Experimental results

[experimental] CePd2Ge (YPd2Si type): unit cell = a = 7.668 Å, b = 6.972 Å, c = 5.757 Å
[experimental] PdBi2O4 (P4/ncc, CuBi2O4 type): unit cell = a = 8.622 Å, c = 5.907 Å
[experimental] Cs3Rh(NO2)6 (cubic): unit cell = a = 11.3 Å
[experimental] BeTa2 (I4/mcm, C16): unit cell = a = 6.01 Å, c = 4.89 Å
[experimental] CoGe1.5Se1.5 (skutterudite): unit cell = a = 8.308 Å
[experimental] La2GeS5 (monoclinic, La2GeS5 type, monoclinic angle is gamma (unique axis c)): unit cell = b = 7.675 Å
[experimental] Ba3GaAs3 (orthorhombic, 200 K): unit cell = a = 13.359 Å, b = 19.979 Å, c = 6.801 Å
[experimental] CsGeI3 (Pm-3m, cubic perovskite, 573 K): unit cell = a = 6.05 Å
[experimental] Pb2KNb5O15 (orthorhombic tungsten bronze): unit cell = a = 17.754 Å, b = 18.014 Å, c = 7.83 Å
[experimental] AgAsO3 (orthorhombic): unit cell = a = 19.488 Å, b = 6.6 Å, c = 12.661 Å
[experimental] Fe2N (ε, at the N-rich phase boundary): unit cell = a = 4.79 Å, c = 4.42 Å
[experimental] WP (MnP type): unit cell = a = 5.732 Å, b = 3.249 Å, c = 6.222 Å
[experimental] YbO (powder, fcc, recovered from high-pressure synthesis, exact stoichiometry not established): unit cell = a = 4.877 Å
[experimental] AgBiSr (P63/mmc, BeZrSi type): unit cell = a = 4.876 Å, c = 8.48 Å
[experimental] LiGa (Fd-3m, NaTl type, 300 K): unit cell = a = 6.195 Å
[experimental] Pu (Fm-3m, fcc, phase stable above 320 C): unit cell = a = 4.637 Å
[experimental] Bi2Mn4O10: unit cell = b = 8.52 Å
[experimental] LiAsO3: unit cell = a = 10.18 Å, b = 9.43 Å, c = 5.25 Å
[experimental] V1.98Cr0.02O3 (α (corundum type), 298 K): unit cell = a = 4.954 Å, c = 13.991 Å
[experimental] Al2Cu (θ', tetragonal, precipitate in Al-Li alloys): unit cell = a = 4.04 Å, c = 5.8 Å
[experimental] LiGeCrO4 (Fd-3m, spinel): unit cell = a = 8.2 Å
[experimental] Sn (Fd-3m, grey, diamond, 300 K): unit cell = a = 6.49 Å
[experimental] FeSbS (gudmundite, monoclinic): unit cell = a = 10 Å, b = 5.93 Å, c = 6.73 Å
[experimental] V3Co0.7Rh0.3 (Pm-3n, Cr3Si type): unit cell = a = 4.715 Å